As measured, Ag3.19Ba6Sn4.20S16 (cubic) is found to have a band gap of 1.58 eV.
TiO2 (photocatalyst) was studied experimentally, and its band gap equals 3.2 eV.
As measured, CuGaSe2 (chalcopyrite) is found to have a band gap of 1.63 eV.
SiC (6H, 600 K) was studied experimentally, and its band gap equals 2.74 eV.
As measured, Si35C26N39 (band edge) is found to have a band gap of 3.81 eV.
CdSe (F-43m, zinc blende) was studied experimentally, and its band gap equals 1.71 eV.
As measured, Cu2CdSnSe4 is found to have a band gap of 0.89 eV.
As measured, CdSnAs2 (I-42d, chalcopyrite, direct, undoped, 300 K) is found to have a band gap of 0.26 eV.
PbSe (Fm-3m, NaCl type, direct, at L point, 300 K) was studied experimentally, and its band gap equals 0.28 eV.
As measured, Y2O3 (Ia-3) is found to have a band gap of 5.6 eV.
In0.15Ga0.85As0.17Sb0.83 (film, n-type epitaxial layer on GaSb) was studied experimentally, and its band gap equals 0.55 eV.
As measured, GaAs (F-43m, sphalerite, direct, 0 K) is found to have a band gap of 1.55 eV.